{"formula": "Pb (polycrystal, annealed, commercial purity)", "source": "measured", "bulk modulus [GPa]": 46}
{"formula": "Nb (from single-crystal elastic constants, 543 K)", "source": "measured", "bulk modulus [GPa]": 157}
{"formula": "Ag0.9808Cd0.0192 (298 K)", "source": "measured", "bulk modulus [GPa]": 101}
{"formula": "HfB2 (derived from measured Young's and shear moduli; common value for TiB2, ZrB2 and HfB2, 1273 K)", "source": "measured", "bulk modulus [GPa]": 200}
{"formula": "K2SnCl6", "source": "measured", "bulk modulus [GPa]": 14}
{"formula": "Al (fcc, 298 K)", "source": "measured", "bulk modulus [GPa]": 72}
{"formula": "Li (Im-3m, bcc, 298 K)", "source": "measured", "bulk modulus [GPa]": 12}
{"formula": "BAs (F-43m, zincblende)", "source": "measured", "bulk modulus [GPa]": 148}
{"formula": "Na2CsC60 (cubic, 82 K)", "source": "measured", "bulk modulus [GPa]": 21}
{"formula": "NaF", "source": "measured", "bulk modulus [GPa]": 46}
{"formula": "AlSb (cubic, from single-crystal elastic constants, 298 K)", "source": "measured", "bulk modulus [GPa]": 59}
{"formula": "CaMgSi2O6 (diopside, adiabatic)", "source": "measured", "bulk modulus [GPa]": 105}
{"formula": "Ba6Er2Al4O15 (ceramic, about 96% dense ceramic, 298 K)", "source": "measured", "bulk modulus [GPa]": 70}
{"formula": "Mg0.897Si0.897Al0.206O3 (perovskite, K' fixed at 4)", "source": "measured", "bulk modulus [GPa]": 226}
{"formula": "Ni (polycrystal, hard, 293 K)", "source": "measured", "bulk modulus [GPa]": 188}
{"formula": "Ta (isothermal, K' fixed at ultrasonic value)", "source": "measured", "bulk modulus [GPa]": 194}
{"formula": "Se", "source": "measured", "bulk modulus [GPa]": 9.1}
{"formula": "NaF (Fm-3m, rock salt, isothermal, from single-crystal elastic constants, 298 K)", "source": "measured", "bulk modulus [GPa]": 46}
{"formula": "RuO2", "source": "measured", "bulk modulus [GPa]": 270}
{"formula": "Re (isothermal, 298 K)", "source": "measured", "bulk modulus [GPa]": 359}
{"formula": "SiO2 (quartz, isothermal)", "source": "measured", "bulk modulus [GPa]": 38}
{"formula": "KBr0.385I0.615 (Fm-3m, rock salt, adiabatic, from single-crystal constants, 300 K)", "source": "measured", "bulk modulus [GPa]": 13}
{"formula": "SiC (ceramic, sintered, 1273 K)", "source": "measured", "bulk modulus [GPa]": 191}
{"formula": "RbF", "source": "measured", "bulk modulus [GPa]": 27}